According to lab measurements, GaAs (sensitizing center in Cu-diffused material, simple Cu or Cu-containing complex, for Cu) has a defect level above the valence band of 0.45 eV.

According to lab measurements, ZnGeP2 (acceptor, Zn site, for Cu) has a defect level above the valence band of 0.3 eV.

In the laboratory, Ge (acceptor, 0/-, substitutional, not corrected for field lowering, for Au) shows a defect level above the valence band of 0.14 eV.

According to lab measurements, Si (Fd-3m, diamond, acceptor, for Ga) has a defect level above the valence band of 0.074 eV.

In the laboratory, InP (acceptor, isolated substitutional, for Fe, 1.3 K) shows a defect level above the valence band of 0.79 eV.

According to lab measurements, Si (donor, interstitial Cr, substitutional Ga, for Cr-Ga pair) has a defect level above the valence band of 0.48 eV.

According to lab measurements, Si (double acceptor, second ionisation level, for Zn) has a defect level above the valence band of 0.55 eV.

According to lab measurements, GaP (deep donor, zero-phonon photoneutralization threshold, near liquid He temperature, for O) has a defect level above the valence band of 1.5 eV.